Experimental results

compound	resistivity (lab-measured) [μΩ cm]
Al (293 K)	2.9
Cu (approximate value, 298 K)	1.7
Ca60Al40 (amorphous, metallic glass, approximate)	330
Ho (polycrystal, hexagonal close-packed, 1273 K)	195